Measured properties

Pt0.442Rh0.558 (1000 K) by measurement -> thermal conductivity 69.2 W/(m K)